{"formula": "InP (1.4e+08 carriers per cm³, Fe-doped semi-insulating, as-grown, Hall)", "source": "experimental", "electron mobility [cm²/(V s)]": 1600}
{"formula": "In2O3 (film, 1% H-doped, magnetron sputtered)", "source": "experimental", "electron mobility [cm²/(V s)]": 115}
{"formula": "ZnO (film, 1.1e+21 carriers per cm³, Ga-doped (4 wt% Ga2O3), polycrystalline, 560 nm thick, Hall)", "source": "experimental", "electron mobility [cm²/(V s)]": 32}
{"formula": "Si (intrinsic)", "source": "experimental", "electron mobility [cm²/(V s)]": 1450}
{"formula": "InSb (relatively pure samples, Hall, 300 K)", "source": "experimental", "electron mobility [cm²/(V s)]": 77000}
{"formula": "Si (Fd-3m, diamond, high purity, Hall, 300 K)", "source": "experimental", "electron mobility [cm²/(V s)]": 1560}
{"formula": "GaN (undoped, 298 K)", "source": "experimental", "electron mobility [cm²/(V s)]": 1000}
{"formula": "PbCu0.01Se (polycrystal, 2.3e+19 carriers per cm³, face-centred cubic, n-type, Hall, 300 K)", "source": "experimental", "electron mobility [cm²/(V s)]": 716}